- InCl: melting point (experimental) 224 °C
- ThO2 (Fm-3m, CaF2 type): melting point (experimental) 3250 °C
- RbClO4: melting point (experimental) 567 °C
- NaI (thallium-activated): melting point (experimental) 651 °C
- Si2F6: melting point (experimental) -19 °C
- NaI (cubic, thallium-doped): melting point (experimental) 651 °C
- XeF5BF4: melting point (experimental) 90 °C
- Yb (β, bcc): melting point (experimental) 824 °C
- K2Mn2(SO4)3 (congruent, approximate): melting point (experimental) 850 °C
- Hf: melting point (experimental) 2220 °C
- Cu (approximate value): melting point (experimental) 1080 °C
- WC: melting point (experimental) 2830 °C
- YbCl3: melting point (experimental) 857 °C
- WO3 (nonstoichiometric compound): melting point (experimental) 1470 °C
- Na2CO3(H2O)10: melting point (experimental) 33 °C
- Mg2Sn: melting point (experimental) 775 °C
- TlBr3: melting point (experimental) 131 °C
- Si2I6 (hexagonal): melting point (experimental) 250 °C
- Na2V6O16: melting point (experimental) 548 °C
- Ba3BiB3O9 (melting endotherm; liquidus higher, at 865 C): melting point (experimental) 827 °C
- K4Yb2(SO4)5 (congruent): melting point (experimental) 1060 °C
- Pb (chemical lead, approximate): melting point (experimental) 327 °C
- SrClF (tetragonal): melting point (experimental) 962 °C
- Na2B4O7: melting point (experimental) 731 °C